Values from experiment

Measurements on DyFeSi (P4/nmm, PbFCl type) yield a saturation moment per atom of 1.7 μB.

Measurements on Pd3Co (extrapolated to 0 K and infinite field, 0 K) yield a saturation moment per atom of 0.85 μB.